CuBrCa2Ta3O10 (P4/mmm) by measurement -> magnetic order antiferromagnetic
Fe2O3 (γ (maghemite), 298 K) by measurement -> magnetic order ferrimagnetic
CeRu2Si1.5Ge0.5 by measurement -> magnetic order antiferromagnetic
Fe6(OH)8O4CO3(H2O)3 (ferric green rust, x = 1) by measurement -> magnetic order ferromagnetic
TbRh4B4 (P42/nmc, CeCo4B4 type) by measurement -> magnetic order ferromagnetic
FeCl2(H2O)2 (4 K) by measurement -> magnetic order antiferromagnetic
Cr0.944Fe0.051Mn0.005 by measurement -> magnetic order antiferromagnetic
Ca2CrReO6 (P21/c) by measurement -> magnetic order ferrimagnetic
UPt2Si2 by measurement -> magnetic order antiferromagnetic
SmRu4P12 by measurement -> magnetic order antiferromagnetic
Fe0.651Ni0.349 (fcc) by measurement -> magnetic order ferromagnetic
NaCoF3 (perovskite, G-type, canted at low temperature) by measurement -> magnetic order antiferromagnetic